Measured properties

[lab-measured] SrCO3 (Pnma, strontianite, given as specific gravity): density = 3.78 g/cm³
[lab-measured] Na4B10O17(H2O)5 (nasinite): density = 2.13 g/cm³
[lab-measured] FeSiF6(H2O)6 (trigonal): density = 1.96 g/cm³
[lab-measured] Rh (from specific gravity): density = 12.44 g/cm³